Researchers measured Si (at 589 nm) and found that its reflectance is 35.6 %.
When Cu (at 10000 nm, highly polished, 8 to 12 um band) is measured, the reflectance is 98 %.
Researchers measured Pt (film, at 256 nm) and found that its reflectance is 44.5 %.
Researchers measured Ag5SbS4 (Cmc21, at 580 nm, stephanite, R2, higher polarised reflectance) and found that its reflectance is 28.1 %.
Researchers measured Sb2S3 (at 470 nm, stibnite, greatest principal value) and found that its reflectance is 50.4 %.
When Fe (at 15000 nm, polished) is measured, the reflectance is 97 %.
When FeO(OH) (Pnma, at 420 nm, goethite, maximum) is measured, the reflectance is 18 %.
Researchers measured As4S5 (at 400 nm, uzonite, R2, polished section) and found that its reflectance is 18.8 %.
Researchers measured Co3S4 (linnaeite) and found that its reflectance is 46 %.
When Au (at 546 nm, native gold) is measured, the reflectance is 71.5 %.
Researchers measured Pb14Ag5Sb21S48 (P21/c, at 640 nm, fizélyite, R1, lower of two polarised reflectances) and found that its reflectance is 35.6 %.
When Rh (film, at 10000 nm, evaporated) is measured, the reflectance is 96 %.
Researchers measured CuFeSe2 (at 589 nm, eskebornite, R'e, apparent extraordinary ray, may be oblique to c, along c) and found that its reflectance is 26.7 %.
Researchers measured NiSbS (at 546 nm, ullmannite) and found that its reflectance is 46.4 %.
When Ag (film, at 9000 nm, chemically deposited, normal incidence) is measured, the reflectance is 98.7 %.
When Pd (at 420 nm) is measured, the reflectance is 52 %.